{"formula": "CdF2 (approximate)", "source": "lab-measured", "melting point [°C]": 1100}
{"formula": "Tl2MoO4", "source": "lab-measured", "melting point [°C]": 612}